Laboratory data

GaAs (8.9e+15 carriers per cm³, n-type, Sn-doped, melt-grown, Hall, 77 K) was studied experimentally, and its electron mobility equals 7200 cm²/(V s). Ge0.07GaN (P63mc, film, 5.5e+19 carriers per cm³, wurtzite, n-type, sputtered at 150 W, nominal composition, Hall, 298 K) was studied experimentally, and its electron mobility equals 4 cm²/(V s). As measured, GaAs (zincblende, Hall, 300 K) is found to have an electron mobility of 9200 cm²/(V s). SiC (F-43m, 3C, highest attainable value, 300 K) was studied experimentally, and its electron mobility equals 1000 cm²/(V s). GaN (film, 4e+16 carriers per cm³, undoped n-type, GaN buffer on sapphire, Hall, 298 K) was studied experimentally, and its electron mobility equals 600 cm²/(V s). InAs (film, single-crystal epitaxial film, n = 1e15 to 1e16 cm-3, 300 K) was studied experimentally, and its electron mobility equals 23000 cm²/(V s). GaAs (300 K) was studied experimentally, and its electron mobility equals 9340 cm²/(V s). ZnO (film, 3.3e+19 carriers per cm³, undoped, sputtered in 0.3% H2/Ar) was studied experimentally, and its electron mobility equals 48 cm²/(V s). ZnO (film, 2.4e+18 carriers per cm³, n-type, Te-doped, Hall) was studied experimentally, and its electron mobility equals 11 cm²/(V s). As measured, Ag2Se is found to have an electron mobility of 2000 cm²/(V s). As measured, ZnO (film, 9.7e+19 carriers per cm³, n-type, phosphorus-implanted, unannealed, Hall, 298 K) is found to have an electron mobility of 0.727 cm²/(V s). PbS (maximum value, Hall, 300 K) was studied experimentally, and its electron mobility equals 610 cm²/(V s). InSb (film, 3e+15 carriers per cm³, MBE layer on InP, 10 um thick, 77 K) was studied experimentally, and its electron mobility equals 110000 cm²/(V s). As measured, SiC (P63mc, 4H, in the basal plane) is found to have an electron mobility of 950 cm²/(V s). ZnO (film, 7.5e+19 carriers per cm³, B-doped, textured, LPCVD) was studied experimentally, and its electron mobility equals 28 cm²/(V s). As measured, GaAs (n-type, lower conduction valley, typical value) is found to have an electron mobility of 8000 cm²/(V s). As measured, CdS (film, n-type, evaporated film on mica, 0.002 ohm cm) is found to have an electron mobility of 100 cm²/(V s). Si0.5Ge0.5 (approximate minimum versus composition, near x = 0.5, 298 K) was studied experimentally, and its electron mobility equals 170 cm²/(V s). Ge (very lightly doped limit, 300 K) was studied experimentally, and its electron mobility equals 3900 cm²/(V s). GaAs (film, 2e+18 carriers per cm³, n-type, Te-doped from SnTe) was studied experimentally, and its electron mobility equals 2500 cm²/(V s). InP (5.7e+08 carriers per cm³, Fe-doped semi-insulating, as-grown, Hall) was studied experimentally, and its electron mobility equals 1500 cm²/(V s). InP (2.6e+16 carriers per cm³, n-type, 293 K) was studied experimentally, and its electron mobility equals 3060 cm²/(V s). AgBr (photoexcited carriers, impurity-limited, sample dependent, cyclotron resonance, 4.2 K) was studied experimentally, and its electron mobility equals 350000 cm²/(V s). As measured, Ge (intrinsic material, 300 K) is found to have an electron mobility of 3900 cm²/(V s).